ZrNb6 is a metallic conductor, and has no forbidden gap. RhZr2 is a metallic conductor, and has no forbidden gap. For ZrTe5, the forbidden gap is 0.07 eV. What is the forbidden gap of Zr2Ru3Si4? It has none, as it is a metal.